MnAs (film, α, epitaxial on GaAs, low-temperature phase) | experimental | magnetic order ferromagnetic